The accepted value for the bandgap of zinc arsenide is approximately 0.93 eV. Zinc molybdenum oxide is a wide-gap material with a bandgap of 3.22 eV.